PtTa is a metal, with no band gap. What is the band gap of PtTh? It has none, as it is a metal. What is the band gap of LaPt₃Si? It has none, as it is a metal. ScPt₂ has a band gap of 0 eV. It is a metal. UPt₂ has no band gap: it is a metal. PtSi is a metallic conductor, and has no band gap. The band gap of PtTe is 0 eV, as it is metallic. PtS has a band gap of around 0.64 eV. PrMo₆S₈ is a metal ($E_g$ = 0 eV). PrRu₄Sb₁₂ is metallic, so its band gap is 0 eV.